Experimental results

- Bi2Sr2CaCu2O8 (film, phase identified by x-ray diffraction; film nominally Bi:Sr:Ca:Cu 1:1:1:1): superconducting temperature (measured) 80 K
- Be: superconducting temperature (measured) 0.023 K
- Mo0.18U0.82 (γ-U): superconducting temperature (measured) 2.07 K
- URhGe (approximate, coexists with ferromagnetism): superconducting temperature (measured) 0.3 K
- Bi (amorphous, film, quench-condensed on substrate at 4.2 K): superconducting temperature (measured) 6 K
- TaNb2HfZrTi (film, bcc, pulsed laser deposited): superconducting temperature (measured) 7.28 K
- YBa2(Cu0.985Co0.015)3O7: superconducting temperature (measured) 94 K
- RhTh (B_f): superconducting temperature (measured) 0.36 K
- Bi2Sr2CaCu2O8 (film, 2212, zero resistance, sputtered at 200 C and annealed): superconducting temperature (measured) 70 K
- Ba0.6K0.4Fe2As2 (approximate, before irradiation): superconducting temperature (measured) 38 K
- Cr0.72Ru0.28 (Pm-3n, A15): superconducting temperature (measured) 3.42 K
- Bi2Sr2CaCu2O8 (approximate, ideal formula): superconducting temperature (measured) 85 K
- TmBa2Cu3O6.9 (approximate oxygen content): superconducting temperature (measured) 91 K
- AgTe3 (primitive cubic): superconducting temperature (measured) 2.6 K
- HgBa2Ca2Cu3O8 (oxygen content printed as O8-delta): superconducting temperature (measured) 134 K
- Nb3Ge (Pm-3n, A15): superconducting temperature (measured) 23.4 K
- NbSe2 (approximate value): superconducting temperature (measured) 7 K
- Nb0.5V1.5Zr (P63/mmc, hP12 (MgZn2 type)): superconducting temperature (measured) 4.3 K
- Mo77Si23 (Pm-3n, A15): superconducting temperature (measured) 1.7 K
- HfN (Fm-3m, NaCl type): superconducting temperature (measured) 8.3 K
- Tl0.85Cr0.15Sr2CaCu2O7 (polycrystal, Tl-1212, zero resistance, sample also contains Ca0.3Sr0.7CuO2): superconducting temperature (measured) 93 K
- Mo6S8 (Chevrel phase, rhombohedral): superconducting temperature (measured) 1.8 K
- (Sr0.7Ca0.3)0.9CuO2 (infinite-layer, p-type, oxygenated under high pressure, nominal composition, contains Sr-O defect layers): superconducting temperature (measured) 110 K
- Ca(Fe0.937Co0.063)2As2 (zero field, from difference to 9 T data): superconducting temperature (measured) 14.1 K
- La1.86Sr0.14CuO4: superconducting temperature (measured) 36 K
- NbB2 (P6/mmm, AlB2 type): superconducting temperature (measured) 0.6 K
- YBa2Cu3O7: superconducting temperature (measured) 91.4 K
- Bi2Sr2CaCu2O8 (polycrystal, Bi 2-1-2-2, bulk transition): superconducting temperature (measured) 85 K
- Pb0.65Bi0.35: superconducting temperature (measured) 8.95 K
- B2RuY (B2LuRu type): superconducting temperature (measured) 7.8 K
- NbC0.98: superconducting temperature (measured) 11.2 K
- InSb (metallic, metastable metallic form): superconducting temperature (measured) 1.89 K